Task: give the experimental result for (K0.44Na0.52Li0.04)(Nb0.84Ta0.10Sb0.06)O3 (ceramic, 001-textured, F001 91%).
Answer: static permittivity 1570

Task: give the experimental result for CuInTe2 (in the basal plane, 300 K).
Answer: static permittivity 10

Task: give the experimental result for Si3N4 (amorphous).
Answer: static permittivity 6.6

Q: What static permittivity has been measured for Bi4Fe2O9 (combustion-synthesised material)?
A: 40.

Task: give the experimental result for Gd2(MoO4)3 (constant stress (free), 298 K).
Answer: static permittivity 10

Task: give the experimental result for KNbO3 (eps22, clamped, along b).
Answer: static permittivity 780

Q: What static permittivity has been measured for SrAl0.5Nb0.5O3 (ceramic, microwave frequency, labelled O2, sintered at 1550 C)?
A: 19.

Q: What static permittivity has been measured for NaBr?
A: 6.4.

Task: give the experimental result for (PbFe0.5Nb0.5O3)0.56(PbFe0.6667W0.3333O3)0.31(PbMg0.3333Nb0.6667O3)0.13 (ceramic, perovskite, 298 K).
Answer: static permittivity 17000

Q: What static permittivity has been measured for KTaO3 (cubic, 77.2 K)?
A: 825.

Q: What static permittivity has been measured for Pb0.98(Zr0.52Ti0.48Nb0.024)O3 (ceramic, eps33 at constant stress, along poling axis, along c)?
A: 1700.

Task: give the experimental result for BaTiO3 (ceramic, poled ceramic, constant stress, along poling axis, along c).
Answer: static permittivity 1900

Task: give the experimental result for LiNbO3 (along c).
Answer: static permittivity 29

Task: give the experimental result for Al2O3 (R-3c, sapphire, 1 kHz to 1 GHz, along c, 573 K).
Answer: static permittivity 12

Task: give the experimental result for RbBr (Fm-3m, rock-salt, at 0.86 MHz, relative to benzene at 20 C).
Answer: static permittivity 4.9

Q: What static permittivity has been measured for Zn1.3Ti0.2Zr0.1Fe1.4O4 (α)?
A: 42.

Task: give the experimental result for Ba5.1Sm8.6Ti18O54 (ceramic, at microwave frequency, hot-pressed).
Answer: static permittivity 96

Q: What static permittivity has been measured for BaTiO3 (ceramic, poled ceramic, perpendicular to poling direction, 298 K)?
A: 1600.

Q: What static permittivity has been measured for Al2O3 (α)?
A: 9.7.

Q: What static permittivity has been measured for Sr3ZnNb2O9 (ceramic, microwave frequency)?
A: 40.

Task: give the experimental result for BiFeO3 (intrinsic, GHz range, approximate).
Answer: static permittivity 30

Q: What static permittivity has been measured for Sr0.5Ba0.5Nb2O6 (tetragonal, along c, 298 K)?
A: 450.

Q: What static permittivity has been measured for NiFe2O4 (298 K)?
A: 8.9.

Task: give the experimental result for ZrSiO4 (zircon, at about 100 MHz, in the basal plane).
Answer: static permittivity 13

Q: What static permittivity has been measured for SrTiO3 (perovskite, 298 K)?
A: 277.

Task: give the experimental result for SiC (F-43m, 3C).
Answer: static permittivity 9.5

Q: What static permittivity has been measured for Mg3Si4O10(OH)2 (talc, along optic axis, 298 K)?
A: 8.9.

Task: give the experimental result for NH4Cl (solid, static field, 298 K).
Answer: static permittivity 7

Q: What static permittivity has been measured for BaTiO3 (along c, 298 K)?
A: 170.

Q: What static permittivity has been measured for NaCN?
A: 7.5.

Q: What static permittivity has been measured for Ba8Ta4.32Ti2.6O24 (ceramic, microwave frequency)?
A: 36.

Task: give the experimental result for Pb(Ti0.48Zr0.52)O3 (ceramic, perovskite, tetragonal, clamped (constant strain), poled, along perpendicular to poling).
Answer: static permittivity 612